[lab-measured] ZrC (298 K): thermal conductivity = 18 W/(m K)
[lab-measured] MgAl2O4 (Fd-3m, spinel, 343 K): thermal conductivity = 11.7 W/(m K)
[lab-measured] SiO2 (amorphous, 470 K): thermal conductivity = 1.8 W/(m K)
[lab-measured] Cs (solid at its melting point): thermal conductivity = 35.9 W/(m K)
[lab-measured] AlN (300 K): thermal conductivity = 320 W/(m K)
[lab-measured] YBa2Cu3O7 (approximate, superconducting mixed state, 10 T field along c, in the basal plane, 80 K): thermal conductivity = 10 W/(m K)
[lab-measured] Cu: thermal conductivity = 388.12 W/(m K)
[lab-measured] Pt0.442Rh0.558 (273 K): thermal conductivity = 46 W/(m K)